Experimental results

- Fe5Sn3 (P63/mmc, B8_2, for Fe, 77 K): ordered moment (experimental) 2.1 μB
- LaFeAsO0.55H0.45 (approximate, for Fe): ordered moment (experimental) 0.8 μB
- MgCu2O3 (for Cu): ordered moment (experimental) 0.32 μB
- La0.6Sr0.4FeO2.920 (powder, rhombohedral, air-quenched from 1100 C, for Fe, 298 K): ordered moment (experimental) 2.72 μB
- Ca(Cu0.78Mn0.22)3Mn4O12 (Im-3, powder, perovskite-like, B site, average of Mn4+ and Mn3+, for Mn): ordered moment (experimental) 2.75 μB
- HoNiGe (Pnma, TiNiSi type, for Ho): ordered moment (experimental) 9.98 μB
- LiMnPO4 (Pnma, olivine, for Mn): ordered moment (experimental) 5.2 μB
- Sm (cubic sites, total moment (4f plus conduction), form factor extrapolated to zero angle, for Sm): ordered moment (experimental) 0.15 μB
- Mn2Sb0.7As0.3 (powder, Mn(II) site, antiferromagnetic state, for Mn, 298 K): ordered moment (experimental) 2.8 μB
- V2O3 (antiferromagnetic insulating phase, for V): ordered moment (experimental) 1.2 μB
- Mn0.50Zn0.50 (β1, CsCl type, canted, total Mn moment, for Mn): ordered moment (experimental) 3.4 μB
- La0.968Mn0.968O3 (for Mn): ordered moment (experimental) 2.86 μB
- NiO (spin moment gS, for Ni): ordered moment (experimental) 1.81 μB
- PrBa2Cu3O7 (antiferromagnetically ordered Pr moment, approximate, for Pr): ordered moment (experimental) 0.74 μB
- UOTe (tetragonal, for U): ordered moment (experimental) 2.7 μB
- YMnO3 (orthorhombic, helical magnetic structure, for Mn): ordered moment (experimental) 3.1 μB
- Fe2(SO4)3 (P21/c, powder, monoclinic, both Fe sites constrained equal, for Fe, 4.2 K): ordered moment (experimental) 4.52 μB
- YBa2Cu3O6 (planar Cu(2) site, low temperature, for Cu): ordered moment (experimental) 0.65 μB
- PrBa2Cu2.92Ga0.08O7 (powder, saturation, for Pr): ordered moment (experimental) 0.76 μB
- YBa2Cu3O6.15 (powder, Cu in CuO2 planes, for Cu): ordered moment (experimental) 0.6 μB
- PrBa2Cu2.96Ga0.04O7 (powder, saturation, for Pr): ordered moment (experimental) 0.7 μB
- ErRh4B4 (polycrystal, low-temperature ferromagnetic phase, for Er, in the basal plane): ordered moment (experimental) 5.6 μB
- Y2Co14B (j2 site, for Co, 4.2 K): ordered moment (experimental) 1.23 μB
- Ho (basal-plane component, cone helical phase, for Ho, in the basal plane): ordered moment (experimental) 9.5 μB